Researchers measured Mn0.62Ni0.38 (fcc) and found that its magnetic order is antiferromagnetic. When CePdAl (P-62m, ZrNiAl type, one third of Ce moments stay disordered) is measured, the magnetic order is antiferromagnetic. When UAu2In (Fm-3m, MnCu2Al type) is measured, the magnetic order is antiferromagnetic. When LaTiO3 (G-type) is measured, the magnetic order is antiferromagnetic. Researchers measured UNiGa (P-62m, ZrNiAl type) and found that its magnetic order is antiferromagnetic. When Fe2O3 (γ (maghemite), inverse spinel, bulk) is measured, the magnetic order is ferrimagnetic. Researchers measured FeSe (P63/mmc, NiAs type) and found that its magnetic order is antiferromagnetic. When FeCo (Pm-3m, CsCl type, ordered alloy) is measured, the magnetic order is ferromagnetic. When KCuF3 (polytype a) is measured, the magnetic order is antiferromagnetic. When LaMnO3 (perovskite, ferromagnetic coupling within (001) planes, antiferromagnetic along [001]) is measured, the magnetic order is antiferromagnetic. Researchers measured Er0.9Th0.1 (P63/mmc, hcp, moments along c-axis) and found that its magnetic order is ferromagnetic. Researchers measured KMnF3 (with weak ferromagnetism) and found that its magnetic order is antiferromagnetic. When LuVO3 (distorted perovskite, G-type V order, weak ferromagnetic component) is measured, the magnetic order is antiferromagnetic. When Mn (γ (fcc)) is measured, the magnetic order is antiferromagnetic. When Fe0.5Ni0.5Br2 (4.2 K) is measured, the magnetic order is antiferromagnetic. When LaTiO3 (GdFeO3-type perovskite, G-type) is measured, the magnetic order is antiferromagnetic. When Fe0.71Ni0.29 (bcc) is measured, the magnetic order is ferromagnetic. When V2O3 (film, insulating phase, below about 160 K) is measured, the magnetic order is antiferromagnetic. Researchers measured Ni(NO3)2(H2O)2 (metamagnet, ferromagnetic layers coupled antiferromagnetically) and found that its magnetic order is antiferromagnetic. When Pt0.49Mn0.51 (film) is measured, the magnetic order is antiferromagnetic. Researchers measured Rb2Mn0.5Ni0.5F4 and found that its magnetic order is antiferromagnetic. Researchers measured LaCrO3 (powder) and found that its magnetic order is antiferromagnetic. Researchers measured MnAu2 (helicoidal noncollinear structure) and found that its magnetic order is antiferromagnetic. When Fe0.45Mn0.50Al0.05 (Fm-3m, fcc) is measured, the magnetic order is antiferromagnetic. When La0.5Sr0.5MnO3 (film, epitaxial on LaAlO3, compressive strain, C-type, insulating) is measured, the magnetic order is antiferromagnetic. When CuF2 is measured, the magnetic order is antiferromagnetic. When Y1.29Gd0.98Yb0.73Ga0.92Fe4.08O12 (Ia-3d, garnet) is measured, the magnetic order is ferrimagnetic. Researchers measured PrO2 and found that its magnetic order is antiferromagnetic. Researchers measured Gd5Ge2(Si0.60Sn0.40)2 (Pnma, polycrystal, Gd5Si4 type, orthorhombic type I) and found that its magnetic order is ferromagnetic. Researchers measured Ba2Zn2Fe28O46 (X-type hexaferrite) and found that its magnetic order is ferrimagnetic. When CaFeAsF (orthorhombic) is measured, the magnetic order is antiferromagnetic. When (Fe0.80Mn0.20)75P16B6Al3 (amorphous) is measured, the magnetic order is ferromagnetic.